Experimental results

formula, source, bond length [Å]
"Al2SiO5 (Pnma, sillimanite, mean, tetrahedral Si site, for Si-O)", measured, 1.626
URhGe (for U-U), measured, 3.5
"YPt2Al3 (Cmmm, for Pt-Pt)", measured, 3.01
"CsVI3 (CsNiCl3 type, intrachain metal-metal distance, for V-V)", measured, 3.41
"KH2PO4 (shorter of two K-O distances, for K-O, 132 K)", measured, 2.802
"Fe90Zr10 (amorphous, as-quenched, longer of two fitted subshells, for Fe-Fe, 298 K)", measured, 2.39
"Dy (to 6 neighbours in adjacent layers, for Dy-Dy, 298 K)", measured, 3.504
"V5As2.74 (I4/mcm, W5Si3 type, shortest, for V-As)", measured, 2.52
"KReO4 (for Re-O, 298 K)", measured, 1.731
"Sb2O3 (senarmontite, for Sb-O)", measured, 1.98
"LaCl3 (P63/m, for La-Cl)", measured, 2.9503
"Tl4Pt(CN)4(CO3) (P4/mcc, intra-chain Pt-Pt stacking distance, for Pt-Pt)", measured, 3.245
"NbC (Fm-3m, NaCl type (B1), for Nb-C)", measured, 2.233
"PuO2 (CaF2 type, for Pu-O)", measured, 2.33
"Mn0.98CoGe (P63/mmc, Ni2In type, for Mn-Mn, 343 K)", measured, 2.658
"K4Rb2Co2O5 (P42/mnm, terminal oxygen, for Co-O)", measured, 1.81